Laboratory data

Fe4C (Fe4N type, against alpha-Fe; cube-corner Fe site; ordered regions in aged martensite, for Fe, 80 K) | experimental | isomer shift 0.097 mm/s
NpF3 (237Np, against NpAl2, for Np, 4.2 K) | experimental | isomer shift 41 mm/s
FeGe2 (relative to alpha-Fe; precipitate phase in Ge with 0.8% Fe, for Fe, 298 K) | experimental | isomer shift 0.31 mm/s
Fe2O3 (γ (spinel), relative to Fe metal, octahedral B site, for Fe, 298 K) | experimental | isomer shift 0.41 mm/s
(Mg0.93Fe0.07)3Si2O5(OH)4 (chrysotile, against Fe metal; octahedral Fe3+, 29% of area, for Fe, 298 K) | experimental | isomer shift 0.38 mm/s
FeN0.098 (austenite (fcc), vs α-Fe at RT; Fe with no N neighbour; random-structure fit, for Fe) | experimental | isomer shift -0.1 mm/s
FeOOH (akaganeite, relative to Fe metal; doublet with splitting 0.55 mm/s, for Fe, 300 K) | experimental | isomer shift 0.37 mm/s
K3IrCl6 (193Ir 73 keV line, against 193Os/Os source, for Ir, 4.2 K) | experimental | isomer shift -2.85 mm/s
Al6Fe (relative to alpha-iron, converted from 57Co/Pt source, for Fe) | experimental | isomer shift 0.223 mm/s
CaMg2.3Al0.7Fe0.1Al2.7Si1.2O10(OH)2 (mica, against Fe metal; tetrahedral Fe3+, 70% of area, for Fe, 298 K) | experimental | isomer shift 0.28 mm/s
BaFeO3 (relative to Fe metal at 300 K, for Fe) | experimental | isomer shift 0.03 mm/s
Sb2Te3 (relative to 121Sb in BaSnO3, for Sb, 80 K) | experimental | isomer shift -15.3 mm/s
AuSn4 (197Au, relative to Au absorber, for Au) | experimental | isomer shift 3.5 mm/s
CaMg2.3Al0.7Fe0.1Al2.7Si1.2O10(OH)2 (mica, against Fe metal; octahedral Fe2+, 30% of area, for Fe, 298 K) | experimental | isomer shift 1.06 mm/s
NiTeO4 (against 125I/Cu, for Te, 80 K) | experimental | isomer shift -0.78 mm/s
SnCl2(H2O)2 (against SnO2, for Sn, 80 K) | experimental | isomer shift 3.55 mm/s